Experiment gives InSb (film, 2.1e+16 carriers per cm³, MBE layer on GaAs, 5 um thick, 300 K) an electron mobility of 5.5 m²/(V s).
Experiments find that InAs (300 K) has an electron mobility of 2.3 m²/(V s).
Experiments find that InAs0.02Sb0.98 (6.4e+16 carriers per cm³, n-type, Hall, 298 K) has an electron mobility of 4.5 m²/(V s).
Experiment gives Cd3As2 (1.7e+18 carriers per cm³, Hall, 300 K) an electron mobility of 1.4 m²/(V s).
Experiments find that PbTe (4.2 K) has an electron mobility of 80 m²/(V s).
Experiment gives HgTe (F-43m, ZnS type, approximate value, 300 K) an electron mobility of 2.5 m²/(V s).
Experiment gives GaAs (1e+15 carriers per cm³, n-type bulk, rounded value, 298 K) an electron mobility of 0.7 m²/(V s).
Experiments find that CdSe (P63mc, wurtzite, highest reported value, Hall, 300 K) has an electron mobility of 0.065 m²/(V s).